It takes about 1.1 eV to lift an electron across the energy gap of ScP. Ru₂Sc is a metallic conductor, and has no energy gap.